Reported measurements

CePd2Si2 (I4/mmm, ThCr2Si2 type) by measurement -> Néel temperature 10 K
YFe2O4 (polycrystal, stoichiometric, first-order transition to three-dimensional spin order) by measurement -> Néel temperature 234.5 K